NaClO3 (293 K) by measurement -> piezoelectric coefficient d14 2 pC/N
NH4H2AsO4 by measurement -> piezoelectric coefficient d14 41 pC/N
CdTe (cubic, 77 K) by measurement -> piezoelectric coefficient d14 1.7 pC/N
NH4H2PO4 (tetragonal) by measurement -> piezoelectric coefficient d14 1.7 pC/N